Measured properties

As measured, Nd2O3 (298.13 K) is found to have a heat capacity of 110.5 J/(mol K).
As measured, CaCl2(H2O)6 is found to have a heat capacity of 311 J/(mol K).
GaSe (P63/mmc, 298 K) was studied experimentally, and its heat capacity equals 48.5 J/(mol K).
Sn (gray, 298 K) was studied experimentally, and its heat capacity equals 25.77 J/(mol K).
Ti (commercially pure (TA2), 298 K) was studied experimentally, and its heat capacity equals 25 J/(mol K).
As measured, NaCl (halite, 298 K) is found to have a heat capacity of 50.51 J/(mol K).
As measured, Lu (hexagonal, 298 K) is found to have a heat capacity of 27.1 J/(mol K).
Ti0.94O0.06 (298 K) was studied experimentally, and its heat capacity equals 25 J/(mol K).
As measured, NH3OHCl (solid, 298 K) is found to have a heat capacity of 92 J/(mol K).
Be2SiO4 (298.15 K) was studied experimentally, and its heat capacity equals 95.563 J/(mol K).
Fe (average over 0-100 °C, 273 to 373 K) was studied experimentally, and its heat capacity equals 25.5 J/(mol K).
Pr (P63/mmc, α, double close-packed hexagonal, 298 K) was studied experimentally, and its heat capacity equals 27.45 J/(mol K).
As measured, CdTe (298.15 K) is found to have a heat capacity of 50.05 J/(mol K).
As measured, Sn (single value tabulated for 0-200 C) is found to have a heat capacity of 27.3 J/(mol K).
AgI (298.15 K) was studied experimentally, and its heat capacity equals 54 J/(mol K).
As measured, Na2SO4(H2O)10 (solid) is found to have a heat capacity of 574 J/(mol K).